Reported measurements

[measured] Zn3BPO7 (α, orthorhombic, calculated from X-ray cell): density = 4.42 g/cm³
[measured] Cu2Se (berzelianite): density = 6.836 g/cm³
[measured] Mg6Cr2(OH)16CO3(H2O)4 (stichtite): density = 2.161 g/cm³
[measured] SiC (hexagonal (synthetic moissanite)): density = 3.22 g/cm³
[measured] Ga (given as specific gravity): density = 5.91 g/cm³
[measured] Co2N: density = 7.66 g/cm³
[measured] NaV2O4F (Pmmn, X-ray density from lattice constants): density = 3.52 g/cm³
[measured] In2MgTe4 (I-42m, β-Cu2HgI4 type): density = 5.39 g/cm³